Measured properties

formula & method & unit cell \\
\hline
Fe (α) & experiment & a = 2.867 Å \\